Laboratory data

| composition | electron mass [m_e], experimental |
|---|---|
| GaAs (zincblende, 300 K) | 0.067 |
| InSb (1.2e+18 carriers per cm³, optical mass, degenerate n-type, Te-doped, 298 K) | 0.032 |
| Ge (longitudinal) | 1.52 |
| Si (Fd-3m, diamond cubic, approximate) | 0.26 |
| C (diamond, longitudinal) | 1.56 |
| ZnO (polaron mass, 80 K) | 0.3 |
| AgBr (polaron) | 0.29 |
| SiC (F-43m, 3C, transverse, 298 K) | 0.25 |
| ZnTe | 0.124 |
| CuBr (F-43m, zinc blende) | 0.21 |
| GaN0.005As0.995 (film, undoped epilayer, free-to-bound transitions, 30 K) | 0.14 |
| InAs (4.2 K) | 0.024 |
| AlSb (F-43m, zincblende, conductivity) | 0.29 |
| GaAs (F-43m, zincblende, Gamma valley, low temperature) | 0.0675 |
| Si (Δ minimum, transverse, 4.2 K) | 0.191 |
| Si (density-of-states, all valleys) | 1.1 |
| InSb (zincblende, conduction band bottom, 298 K) | 0.0118 |
| GaN (P63mc, wurtzite, in the basal plane) | 0.23 |
| RbCl (polaron mass, at 5 K or lower, 5 K) | 1.03 |
| GaSb (Γ conduction band minimum) | 0.039 |
| InSb (band-edge, 260 K) | 0.0121 |
| GaP (F-43m, zincblende, X valley, transverse) | 0.25 |
| Ge (conductivity average of transverse and longitudinal masses) | 0.12 |
| InP (Gamma6 band edge) | 0.079 |
| GaN (P63mc, wurtzite, in the basal plane) | 0.2 |
| Si (300 K) | 1.09 |
| InAs (4.2 K) | 0.0265 |
| SiC (F-43m, 3C, longitudinal) | 0.65 |
| Si (Fd-3m, diamond, 300 K) | 0.26 |
| CuCl (cubic) | 0.42 |
| SiC (P63mc, 4H, geometric mean of M-Γ and M-K masses, in the basal plane) | 0.42 |
| InSb (effective mass, 300 K) | 0.01 |